Measured properties

Q: What magnetic anisotropy constant has been measured for Ni (cubic, K1, 298 K)?
A: -0.0057 MJ/m³.

Task: give the experimental result for Ni (cubic).
Answer: magnetic anisotropy constant -0.0045 MJ/m³

Task: give the experimental result for Ba2Fe30O46 (X-type hexaferrite, 293 K).
Answer: magnetic anisotropy constant 0.14 MJ/m³

Q: What magnetic anisotropy constant has been measured for NiFe2O4 (298 K)?
A: -0.0069 MJ/m³.

Task: give the experimental result for Yb3Fe5O12 (Ia-3d, garnet, K1, 300 K).
Answer: magnetic anisotropy constant -0.0006 MJ/m³

Q: What magnetic anisotropy constant has been measured for Ni0.5Fe0.5 (cubic, K1, 298 K)?
A: 0.0033 MJ/m³.

Q: What magnetic anisotropy constant has been measured for TbFeO3?
A: 0.0115 MJ/m³.

Task: give the experimental result for Ni (Fm-3m, fcc, K1, 298 K).
Answer: magnetic anisotropy constant -0.00474 MJ/m³

Task: give the experimental result for Co (uniaxial constant Ku1, 293 K).
Answer: magnetic anisotropy constant 0.43 MJ/m³

Q: What magnetic anisotropy constant has been measured for Mn0.742Fe2.241O4 (K1, 290 K)?
A: 0.00049 MJ/m³.

Q: What magnetic anisotropy constant has been measured for Mn0.96Co0.056Fe1.91O4 (295 K)?
A: 0.00063 MJ/m³.

Q: What magnetic anisotropy constant has been measured for Y3Fe5O12 (garnet, 298 K)?
A: -0.00062 MJ/m³.

Task: give the experimental result for NiFe2O4 (K1, 298 K).
Answer: magnetic anisotropy constant -0.0051 MJ/m³

Task: give the experimental result for MnFe2O4 (92 K).
Answer: magnetic anisotropy constant -0.0191 MJ/m³

Q: What magnetic anisotropy constant has been measured for SmCo2.5Ni2.5 (uniaxial Ku1, 4.2 K)?
A: 29.4 MJ/m³.

Task: give the experimental result for Mg0.5Mn0.51Zn0.42Fe1.57O4 (195 K).
Answer: magnetic anisotropy constant -0.0017 MJ/m³

Task: give the experimental result for BaFe12O19 (Ku1, uniaxial, 298 K).
Answer: magnetic anisotropy constant 0.325 MJ/m³

Q: What magnetic anisotropy constant has been measured for Y3Fe4.995Co0.005O12 (garnet, 293 K)?
A: -0.000279 MJ/m³.

Task: give the experimental result for Fe.
Answer: magnetic anisotropy constant 0.046 MJ/m³

Q: What magnetic anisotropy constant has been measured for Mn4N (film, uniaxial Ku, epitaxial (100) film on MgO(001) or SrTiO3(001), c/a 0.99)?
A: 0.22 MJ/m³.

Q: What magnetic anisotropy constant has been measured for Fe (Im-3m, bcc, K1, approximate)?
A: 0.048 MJ/m³.

Task: give the experimental result for BaZn1.5Fe16.5O27 (W-type, K1, 293 K).
Answer: magnetic anisotropy constant 0.21 MJ/m³

Task: give the experimental result for Dy (hcp, 77 K).
Answer: magnetic anisotropy constant -37 MJ/m³

Task: give the experimental result for Fe16N2 (298 K).
Answer: magnetic anisotropy constant 1 MJ/m³

Q: What magnetic anisotropy constant has been measured for Y2.3Eu0.66Tb0.04Fe3.85Ga1.15O12 (Ia-3d, film, garnet, uniaxial, LPE bubble film)?
A: 0.00102 MJ/m³.

Task: give the experimental result for Fe (300 K).
Answer: magnetic anisotropy constant 0.0472 MJ/m³

Q: What magnetic anisotropy constant has been measured for PrCo4B (K1, 298 K)?
A: -0.12 MJ/m³.

Q: What magnetic anisotropy constant has been measured for Fe2O3 (powder, γ, cubic)?
A: -0.0046 MJ/m³.

Task: give the experimental result for MnFe2O4 (spinel, 298 K).
Answer: magnetic anisotropy constant -0.003 MJ/m³

Task: give the experimental result for Co0.03Ni0.97 (K1, 293 K).
Answer: magnetic anisotropy constant -0.001 MJ/m³

Q: What magnetic anisotropy constant has been measured for Fe3O4 (Fd-3m, magnetite, inverse spinel, K1, 298 K)?
A: -0.011 MJ/m³.

Task: give the experimental result for BaFe12O19 (hexagonal, uniaxial constant).
Answer: magnetic anisotropy constant 0.32 MJ/m³